compound	Schottky barrier for electrons (measured) [eV]
Si (n-type, highest reported value, with Ti, 300 K)	0.6
GaAs (n-type, evaporated LaB6, pretreated surface, with LaB6)	0.9
Si (n-type Si; C54 phase TiSi2, with TiSi2)	0.6
SiC (P63mc, (0001) face, 4H, n-type, with Ti)	0.95
SiC (P63mc, (0001) face, 6H, n-type, annealed at 500 C, with Cu)	1.4
GaAs ((100) face, MBE (4x6) or c(8x2) surface, with Al)	0.72
In0.53Ga0.47As (Al deposited in situ on MBE layer, with Al)	0.2
Si (1e+18 carriers per cm³, n-type, no sputter cleaning before Nb deposition, with Nb)	0.5